Laboratory data

[lab-measured] Al (fcc): vacancy formation energy = 65 kJ/mol